- Ba2NaNb5O15 (293 K): piezoelectric coefficient d33 (experimental) 34 pC/N
- Na0.5Bi4.5Ti4O15 (with 0.5 wt% CeO2 added): piezoelectric coefficient d33 (experimental) 28 pC/N
- PbZr0.52Ti0.48O3 (film, perovskite, approximate, 500 nm sputtered film on Pt, preferentially (111) oriented): piezoelectric coefficient d33 (experimental) 130 pC/N
- Sr0.92Gd0.053Bi4Ti4O15 (ceramic, poled, before annealing, with 0.2 wt% Cr2O3 added, 298 K): piezoelectric coefficient d33 (experimental) 28 pC/N